Laboratory data

## Fe (approximate, 293 K)
Experimental results
linear thermal expansion coefficient: 12 10⁻⁶/K

## LiCl (Fm-3m, NaCl structure, 500 K)
Experimental results
linear thermal expansion coefficient: 52.2 10⁻⁶/K

## Ti (273 to 373 K)
Experimental results
linear thermal expansion coefficient: 7.6 10⁻⁶/K

## Sm2O3 (B form, 298 to 1273 K)
Experimental results
linear thermal expansion coefficient: 10.45 10⁻⁶/K

## Tl3AsSe3 (along a)
Experimental results
linear thermal expansion coefficient: 28 10⁻⁶/K

## ZrW2O8 (approximate value, 20 to 350 K)
Experimental results
linear thermal expansion coefficient: -9 10⁻⁶/K

## Cd (hexagonal, along c, 293 to 373 K)
Experimental results
linear thermal expansion coefficient: 52.6 10⁻⁶/K

## Pd (fcc, 293 K)
Experimental results
linear thermal expansion coefficient: 11.76 10⁻⁶/K

## Si3N4 (ceramic, hot isostatic pressed, 313 to 1073 K)
Experimental results
linear thermal expansion coefficient: 3 10⁻⁶/K

## Tb (P63/mmc, α, close-packed hexagonal, along a, 297 K)
Experimental results
linear thermal expansion coefficient: 9.3 10⁻⁶/K

## TiO2 (I41/amd, anatase, along c, 313 K)
Experimental results
linear thermal expansion coefficient: 8.19 10⁻⁶/K

## Cr (electrolytic Cr, annealed at 1000 C, 473 K)
Experimental results
linear thermal expansion coefficient: 9.07 10⁻⁶/K